Band gap
- ThNi2B2C: 0 eV
- NiAs: 0 eV
- NiOOH: 1.75 eV
- La3Ni2B2N3: 0 eV